Laboratory data

By experiment, one obtains for NaNO3 (at 656 nm, along c, 298 K) a refractive index of 1.334.